Laboratory data

[measured] ErPt2Si2 (CuBe2Ge2 type, for Er): ordered moment = 8.25 μB
[measured] CePt3Si (for Ce): ordered moment = 0.16 μB
[measured] Fe3Si (Fm-3m, DO3, A,C site, for Fe): ordered moment = 1.35 μB
[measured] YFe10.2Si1.8 (I4/mmm, powder, ThMn12 type, 8f site, shared with Si, for Fe, along c, 298 K): ordered moment = 1.39 μB